Experimental results

[measured] PbSc0.4333W0.2167Zr0.35O3 (powder, perovskite, B-site disordered, given for doubled cell, twice the simple perovskite cell): unit cell = a = 8.2 Å
[measured] Tl4Cu2I6: unit cell = a = 9.2 Å, b = 9.55 Å, c = 9.34 Å
[measured] ErBa2Cu3O7 (oxygen content 7-δ): unit cell = c = 11.67 Å
[measured] Zn2SiO4 (R-3): unit cell = a = 13.92 Å, c = 9.33 Å
[measured] LiLu(SO4)2 (β, 298 K): unit cell = a = 12.57 Å, b = 9.05 Å, c = 9.14 Å
[measured] RhCr3 (Pm-3n, β A15, long-range order parameter 0.83): unit cell = a = 4.67 Å
[measured] Fe4.623GeTe2 (hexagonal): unit cell = a = 4.04 Å, c = 29.19 Å
[measured] MgGd (Pm-3m, CsCl type): unit cell = a = 3.82 Å
[measured] Hg0.82Re0.18Ba2Ca2Cu3O8 (powder, 1223, nominal composition, oxygen content 8+x not determined): unit cell = a = 3.86 Å, c = 15.69 Å
[measured] NbN0.84 (Fm-3m, B1): unit cell = a = 4.38 Å
[measured] Cu1.97S (djurleite, orthorhombic): unit cell = a = 26.95 Å, b = 15.71 Å, c = 13.56 Å
[measured] CrTe (P63/mmc, NiAs type): unit cell = a = 3.99 Å, c = 6.22 Å
[measured] In2Te3 (α, sphalerite): unit cell = a = 6.16 Å
[measured] MgFe2O4 (Fd-3m, spinel): unit cell = a = 8.37 Å
[measured] Hf: unit cell = a = 3.19 Å
[measured] Ag1.5In3.5Te6 (I-4, polycrystal, thiogallate): unit cell = a = 6.26 Å, c = 12.52 Å
[measured] Ag2Se (α, orthorhombic): unit cell = c = 7.76 Å
[measured] KAlSiO4(H2O)2 (zeolite H (Linde H), hexagonal): unit cell = a = 13.4 Å, c = 13.2 Å
[measured] MgSrB2O5: unit cell = a = 6.48 Å, b = 5.33 Å, c = 12.05 Å
[measured] Nb3Au (Im-3m, A2): unit cell = a = 3.29 Å
[measured] Ba2FeMoO6 (double perovskite): unit cell = a = 8.06 Å
[measured] Sm3Te4 (I-43d, Th3P4 type): unit cell = a = 9.49 Å
[measured] Zn2TiO4 (inverse spinel): unit cell = a = 8.47 Å
[measured] Mg0.5ZnFe(TeO3)3(H2O)4.5 (P63/m, zemannite): unit cell = a = 9.41 Å, c = 7.64 Å